[measured] W (heat of sublimation, approximate): cohesive energy = 210 kcal/mol
[measured] Sn (heat of atomization at 300 K, 300 K): cohesive energy = 72 kcal/mol